Measured properties

## Fe (Im-3m, α (bcc))
Experimental results
elastic constant C11: 239.5 GPa

## Pd
Experimental results
elastic constant C11: 224.5 GPa

## Si0.65Ge0.35 (film, 1170 and 2400 Å films on Si(100), fitted, 298 K)
Experimental results
elastic constant C11: 149.5 GPa

## MgAl2O4 (Fd-3m, spinel, adiabatic, synthetic crystal, 298 K)
Experimental results
elastic constant C11: 282.48 GPa